Band gap
- SrCdGeSe₄: 1.9 eV
- Ag₄Ge: 0 eV